Laboratory data

formula	saturation moment per atom (lab-measured) [μB]
La0.85Ba0.15Fe0.10Mn0.90O3 (perovskite, maximum field 2 T, 10 K)	0.592
Fe0.876Pt0.124 (extrapolated to 0 K)	2.43
Sr2FeMoO6 (P4/mmm, double perovskite, low temperature, reduced by Fe/Mo antisite defects)	0.36
Co (Im-3m, film, bcc)	1.53